compound & method & bond length [Å] \\
\hline
KF (Fm-3m, rocksalt, for K-F) & experiment & 2.673 \\
BeO (for Be-O) & experiment & 1.656 \\
Cs2B18O28 (P2221, β, mean, triborate ring external, three-coordinated B, for B-O, 298 K) & experiment & 1.38 \\
Zr70Pd30 (icosahedral quasicrystal, for Zr-Pd) & experiment & 2.86 \\
Ne (fcc, for Ne-Ne, 20 K) & experiment & 3.2 \\
K4(PO2NH)4(H2O)4 (P21/c, for P-N) & experiment & 1.673 \\
Gd3Zn11 (Immm, La3Al11 type, for Zn-Zn) & experiment & 2.56 \\
W18O49 (short metal-metal pair across shared octahedral edge, for W-W) & experiment & 2.6 \\
CaLiAlF6 (mean, 6-coordinate Ca, for Ca-F) & experiment & 2.281 \\
K3Mn(CN)6 (P21/c, MDO2 monoclinic, Mn-C(2), middle of three, for Mn-C) & experiment & 1.998 \\
Pr2Hf3(MoO4)9 (average, first Mo-O polyhedron, for Mo-O) & experiment & 1.7555 \\
RuSb2 (Pnnm, marcasite/loellingite type, four of the six cation-anion bonds, for Ru-Sb, 298 K) & experiment & 2.656 \\
NdOF (fluorite, metal-anion distance, O and F not distinguished, for Nd-(O,F)) & experiment & 2.423 \\
Ni2P2O7 (P21/c, α, mean over five-coordinated metal site, for Ni-O, 298 K) & experiment & 2.01 \\
Li2GeO3 (Cmc21, bridging oxygen, for Ge-O) & experiment & 1.811 \\
Fe2SiO4 (mean Si-O distance in the silicate tetrahedra, for Si-O) & experiment & 1.638 \\